Experimental results

| compound | superconducting temperature [K], experimental |
|---|---|
| BaOs4P12 (Im-3, filled skutterudite, approximate, sharp resistivity drop) | 1.8 |
| Nb0.79Ge0.21 (Pm-3n, A-15, onset of broad transition, metastable, liquid-quenched) | 17 |
| Nb0.33Os0.67 | 2.52 |
| Si0.218V0.694B0.088 (Pm-3n, A15) | 16.2 |
| Co0.03Au0.06Rh0.23Ir0.24Pd0.16Pt0.28Te2 (bulk response; nominal (CoAu)0.2(RhIrPdPt)0.8Te2) | 3.6 |
| SmBa2Cu3O7 (zero resistance) | 82 |
| Zn (hexagonal) | 0.88 |
| TaC (face-centred cubic) | 10 |
| SnTa3 (Pm-3n, A15, partially ordered) | 6.2 |
| B2Ir3La (hP6 CaCu5 type) | 1.65 |
| Re24Al5 | 3.35 |
| Re (film, maximum reported for thin films) | 7 |
| SiV2.7Ru0.3 | 2.9 |
| HgBa2CuO4 (tetragonal, 1201) | 95 |
| OsNb | 1.4 |
| URu2Si2 (I4/mmm, ThCr2Si2 type) | 1.4 |